Researchers measured NaCl (Fm-3m, rock salt) and found that its elastic constant C12 is 12.65 GPa.
When NH4Br (solid, 300 K) is measured, the elastic constant C12 is 7.82 GPa.
When DyVO4 (I41/amd, tetragonal I4_1/amd, 298 K) is measured, the elastic constant C12 is 50 GPa.
Researchers measured GaP and found that its elastic constant C12 is 62.4 GPa.